Measured properties

formula & method & resistivity [μΩ cm] \\
\hline
Ni (conductivity, rounded to integer) & experiment & 7.14 \\
Ag (electrolytic, 90 K) & experiment & 0.39 \\
As & experiment & 22 \\
Pd & experiment & 9.9 \\